{"formula": "LaMgAl11O19 (P63/mmc, hexagonal, in the basal plane)", "source": "lab-measured", "refractive index": 1.8}
{"formula": "AgGaS2 (I-42d, at 1000 nm, along c)", "source": "lab-measured", "refractive index": 2.4}
{"formula": "Y2SiO5 (at 420 nm, Ce-doped)", "source": "lab-measured", "refractive index": 1.8}
{"formula": "HgI2 (at 589 nm, red form, in the basal plane)", "source": "lab-measured", "refractive index": 2.7}
{"formula": "PbMoO4 (at 589 nm, wulfenite, least principal value)", "source": "lab-measured", "refractive index": 2.3}
{"formula": "MgSiO3 (at 589 nm, enstatite, least principal value)", "source": "lab-measured", "refractive index": 1.7}
{"formula": "TiO2 (I41/amd, at 436 nm, anatase, in the basal plane, 298 K)", "source": "lab-measured", "refractive index": 2.8}
{"formula": "CaMgSi2O6 (C2/c, at 589 nm, diopside, synthetic, least principal value)", "source": "lab-measured", "refractive index": 1.7}
{"formula": "H2(UO2)2(AsO4)2(H2O)8 (P4/nmm, at 589 nm, troegerite, synthetic, along c)", "source": "lab-measured", "refractive index": 1.6}
{"formula": "ZnS (mid-IR window material, rounded value)", "source": "lab-measured", "refractive index": 2.3}
{"formula": "Zr(NO3)4(H2O)5 (at 589 nm, least principal value)", "source": "lab-measured", "refractive index": 1.6}
{"formula": "CaSO4 (at 589 nm, anhydrite III, least principal value)", "source": "lab-measured", "refractive index": 1.5}
{"formula": "Be2BO3OH (at 589 nm, middle principal value)", "source": "lab-measured", "refractive index": 1.6}
{"formula": "Rb2Mg(SO4)2(H2O)6 (at 486.1 nm, monoclinic Tutton's salt, least principal value)", "source": "lab-measured", "refractive index": 1.5}
{"formula": "Ge2Sb2Te5 (film, at 405 nm, crystalline phase, 298 K)", "source": "lab-measured", "refractive index": 1.6}
{"formula": "HCa2Fe2(SiO3)5 (at 589 nm, middle principal value)", "source": "lab-measured", "refractive index": 1.7}